GaV
Band gap: 0 eV

HfV2
Band gap: 0 eV